- NH4LiSO4 (285.15 K): elastic constant C23 (measured) 23 GPa
- LiCsSO4 (Pcmn axis setting, 298 K): elastic constant C23 (measured) 27 GPa
- Mn2SiO4 (700 K): elastic constant C23 (measured) 87.2 GPa
- Co2SiO4 (500 K): elastic constant C23 (measured) 100.5 GPa